- Cu2HgI4 (α (disordered zinc-blende-like), 363 K): unit cell (measured) a = 6.103 Å
- Y3Al5O12: unit cell (measured) a = 12 Å
- UO2 (cubic): unit cell (measured) a = 5.468 Å
- HfTe2 (hexagonal): unit cell (measured) a = 3.95 Å, c = 6.66 Å
- Pb3CuO2(OH)2Cl2 (chloroxiphite): unit cell (measured) a = 10.458 Å, c = 6.693 Å
- GdNi (orthorhombic): unit cell (measured) a = 3.8 Å, c = 4.2 Å
- MgCaSiO4 (olivine, Pbnm setting): unit cell (measured) a = 4.822 Å, b = 11.108 Å, c = 6.382 Å
- LiCaGaN2 (monoclinic, 173 K): unit cell (measured) a = 5.79 Å, b = 6.969 Å, c = 5.895 Å
- Ca2PO4Cl: unit cell (measured) a = 6.19 Å, b = 6.98 Å, c = 10.82 Å
- Ca2Mg5Si8O22(OH)2 (tremolite, I2/m setting): unit cell (measured) a = 9.92 Å, b = 18.05 Å, c = 5.27 Å
- Th4P3 (Fm-3m, B1 (rock-salt)): unit cell (measured) a = 5.82 Å
- YOF (tetragonal): unit cell (measured) a = 3.91 Å, c = 5.431 Å
- CsCoF4 (I-4c2): unit cell (measured) a = 12.478 Å, c = 12.971 Å
- Zn3Fe2(SeO3)6 (monoclinic): unit cell (measured) a = 12.491 Å, b = 8.331 Å, c = 7.696 Å
- ZrB2: unit cell (measured) a = 3.17 Å, c = 3.53 Å
- Al (cF4, 298 K): unit cell (measured) a = 4.05 Å
- Na2CO3 (monoclinic): unit cell (measured) a = 8.906 Å, b = 5.238 Å, c = 6.045 Å
- Mg2Al4Si5O18 (low cordierite): unit cell (measured) a = 9.721 Å, b = 17.062 Å, c = 9.339 Å
- Ca4Na6F2(SO4)6 (H5_7 type): unit cell (measured) a = 9.53 Å
- CsCrF4(H2O)2 (I2/a setting, 298 K): unit cell (measured) b = 6.691 Å, c = 10.145 Å
- XeF4 (monoclinic): unit cell (measured) c = 5.75 Å
- KClO4 (F-43m, cubic, high-temperature phase, above 299.5 C): unit cell (measured) a = 7.47 Å
- Sr(Sn0.25Pb0.75)3 (Pm-3m, Cu3Au type): unit cell (measured) a = 4.955 Å
- Pr2(CO3)3(H2O)8: unit cell (measured) a = 8.9 Å, b = 9.42 Å, c = 16.94 Å
- CeAuGa3 (I4/mmm, Al4Ba type): unit cell (measured) a = 4.34 Å, c = 10.663 Å
- Fe0.44Cu0.56 (Fm-3m, powder, fcc, as-milled nanocrystalline supersaturated solid solution, nominal Fe50Cu50, 300 K): unit cell (measured) a = 3.635 Å
- Sr2RuO4 (I4/mmm, K2NiF4 type): unit cell (measured) a = 3.871 Å, c = 12.702 Å
- MnF2 (tetragonal): unit cell (measured) a = 4.87 Å, c = 3.31 Å
- Np (orthorhombic, 298 K): unit cell (measured) a = 6.66 Å, b = 4.72 Å, c = 4.87 Å
- Tb (P63/mmc, hcp (A3)): unit cell (measured) a = 3.6 Å, c = 5.67 Å
- YB22C2N (trigonal): unit cell (measured) a = 5.623 Å
- MoNi4 (I4/m, D1a): unit cell (measured) a = 5.73 Å, c = 3.57 Å